Measured properties

Measurements on Al2O3 (R-3c, corundum, adiabatic) yield an elastic constant C33 of 502 GPa. Measurements on AlN (wurtzite) yield an elastic constant C33 of 395 GPa. By experiment, one obtains for Er (P63/mmc, hcp, adiabatic, 300 K) an elastic constant C33 of 84.32 GPa. By experiment, one obtains for Fe2SiO4 (fayalite, average of four dynamical data sets, 298 K) an elastic constant C33 of 232 GPa. By experiment, one obtains for Si3N4 (298 K) an elastic constant C33 of 574 GPa. Measurements on Sc (hcp, 298 K) yield an elastic constant C33 of 106.9 GPa. By experiment, one obtains for U (α, adiabatic, 298 K) an elastic constant C33 of 267.11 GPa. Measurements on Mg1.8Fe0.2SiO4 (olivine, 300 K) yield an elastic constant C33 of 234.2 GPa.